Experimental results

| composition | thermal conductivity [W/(m K)], lab-measured |
|---|---|
| Ta (373 K) | 55.2 |